Measured properties

| composition | unit cell, measured |
|---|---|
| NbN | a = 4.392 Å |
| PuS (Fm-3m, B1) | a = 5.53 Å |
| UO2Cl2(H2O)3 (powder) | a = 12.738 Å, b = 10.495 Å, c = 5.547 Å |
| KCe(WO4)2 (I41/a, H0_4 type) | a = 5.4 Å, c = 11.96 Å |
| Fe3O3.50F0.50 (Fd-3m, spinel) | a = 8.416 Å |
| KCoF3 (tetragonal, 78 K) | a = 4.057 Å, c = 4.049 Å |
| Rb6P6O18(H2O)6 (triclinic) | a = 9.662 Å, b = 9.64 Å, c = 8.704 Å |
| Mn0.62Ga0.38 (P4/mmm, film, L1_0, on Cr (001)) | a = 3.9 Å, c = 3.55 Å |
| Fe4Nd1.11B4 | a = 7.117 Å, b = 7.117 Å, c = 35.07 Å |
| Nb3Co2Si (Fd-3m, eta (unfilled Ti2Ni type)) | a = 11.196 Å |
| TmFe6Sn6 (P6/mmm, YCo6Ge6 type) | a = 5.371 Å, c = 4.434 Å |
| Ru12Th11C18 (I-43m, powder) | a = 10.764 Å |
| EuAl12O18N (hexagonal) | a = 5.568 Å, c = 22.009 Å |
| CdMoTeO6 (tetragonal) | a = 5.286 Å |
| BeAl6O10 | a = 9.55 Å, b = 13.757 Å, c = 8.909 Å |
| EuSe | a = 6.194 Å |